When Fe (polycrystal, random orientation) is measured, the Young's modulus is 212 GPa.
Researchers measured Si3N4 (ceramic, β, hot-pressed with Y2O3 additive, free-abrasive machined) and found that its Young's modulus is 325 GPa.
Researchers measured Al67Zr25Fe8 (Pm-3m, L1_2) and found that its Young's modulus is 166 GPa.
When Ge ((111) face, in-plane modulus of (111) plane, from elastic compliances) is measured, the Young's modulus is 138 GPa.
Researchers measured UO2 (ceramic, sample density 10.37 g/cm3, 298 K) and found that its Young's modulus is 193 GPa.
When CoCrFeMnNi (as-cast, annealed and rolled) is measured, the Young's modulus is 189 GPa.
Researchers measured SiO2 (amorphous, fused silica) and found that its Young's modulus is 73 GPa.
Researchers measured SiC (polycrystal, α, sublimed, 99.3% dense, 2000 um grains, 1673 K) and found that its Young's modulus is 459 GPa.
Researchers measured W (fibre, 10 um diameter, along its axis) and found that its Young's modulus is 405 GPa.
Researchers measured Al2O3 (ceramic, 99.6% pure, 3.88 g/cm3) and found that its Young's modulus is 370 GPa.
When ZrO2 (1073 K) is measured, the Young's modulus is 130 GPa.
When Cd is measured, the Young's modulus is 69 GPa.
When Al2O3 (ceramic, Al23 HF grade) is measured, the Young's modulus is 380 GPa.
When Au (maximum over crystal directions, 298 K) is measured, the Young's modulus is 117 GPa.
Researchers measured Ca10(PO4)6(OH)2 (P63/m, film, hydroxyapatite, RF-sputtered (002)-textured coating, Ca/P 1.75-1.79, on Ti blasted with 50 um grit, 2 mN load) and found that its Young's modulus is 147 GPa.
Researchers measured Sn and found that its Young's modulus is 52 GPa.